Measured properties

NaAl(SO4)2(H2O)11 (C2/c, at 589 nm, mendozite, middle principal value) by measurement -> refractive index 1.461
Li2S2O6(H2O)2 (at 589 nm, least principal value, 298 K) by measurement -> refractive index 1.5487
YAlO3 (Ce-activated, 298 K) by measurement -> refractive index 1.95
LiNbO3 (film, at 632.8 nm, film on sapphire grown at 675 C, RBS thickness, along c) by measurement -> refractive index 2.27
BiVO4 (at 671 nm, pucherite, orthorhombic, lithium line, middle principal value) by measurement -> refractive index 2.5
Mg(UO2)2(AsO4)2(H2O)10 (P42/n, at 589 nm, novacekite II, natural, anomalously biaxial, greatest principal value) by measurement -> refractive index 1.637
CuCl2(H2O)2 (at 589 nm, eriochalcite, greatest principal value) by measurement -> refractive index 1.742
KAlSi3O8 (at 670 nm, sanidine, greatest principal value) by measurement -> refractive index 1.5221
SrAl3(PO4)2(OH)5(H2O) (R-3m, at 589 nm, goyazite, natural, Ukraine, in the basal plane) by measurement -> refractive index 1.635
Au (film, at 1500 nm, indicative, varies with preparation) by measurement -> refractive index 0.36
NaCl (nominal value for infrared window) by measurement -> refractive index 1.5
LiNbO3 (at 589.3 nm, 5 mol% MgO-doped, congruent melt, Li/Nb = 0.946, along c) by measurement -> refractive index 2.2027
CaSO4(H2O)2 (C2/c, at 589 nm, gypsum, least principal value, 292 K) by measurement -> refractive index 1.5205
ZnCl2 (I-42d, at 589 nm, α, along c) by measurement -> refractive index 1.713
CsAl(SO4)2(H2O)12 (at 589 nm, alum, relative to air, 288 to 298 K) by measurement -> refractive index 1.4586
CaSiO3 (at 589 nm, wollastonite (triclinic), greatest principal value) by measurement -> refractive index 1.634
BaTiO3 (tetragonal, along c) by measurement -> refractive index 2.426
FeF3 (at 589 nm, along c) by measurement -> refractive index 1.552
KH2PO4 (at 694 nm, along c, 298 K) by measurement -> refractive index 1.465
ZrSiO4 (at 590 nm, zircon, low zircon, along c) by measurement -> refractive index 1.967
Bi4(SiO4)3 (at 589 nm, eulytite) by measurement -> refractive index 2.1
NaAl(CO3)(OH)2 (at 589 nm, dawsonite, middle principal value) by measurement -> refractive index 1.542
TiO2 (electronic long-wavelength limit, extrapolated from dispersion, in the basal plane) by measurement -> refractive index 2.432
NaCl (Fm-3m, at 589 nm, halite) by measurement -> refractive index 1.54
P (at 589 nm, biaxial form, greatest principal value) by measurement -> refractive index 3.21
CsI (infrared window material) by measurement -> refractive index 1.7
KNbO3 (n1, along a) by measurement -> refractive index 2.28
Al2O3 (ceramic, at 1.763e+06 nm, at 170 GHz, 99.7 HF grade) by measurement -> refractive index 3.15
AlN (P63mc, film, at 620 nm, wurtzite, rough MBE film on Si(111), density 2.9 g/cm3, below bulk, 298 K) by measurement -> refractive index 1.98
Al2O3 (at 4000 nm, sapphire) by measurement -> refractive index 1.6753
KNO3 (at 527 nm, orthorhombic, least principal value) by measurement -> refractive index 1.3365
Fe3Mg(OH)6Cl2 (R-3, at 589 nm, kuliginite, least principal value) by measurement -> refractive index 1.709